Values from experiment

Measurements on Ga2O3 (β, 298 K) yield an elastic constant C46 of 6 GPa.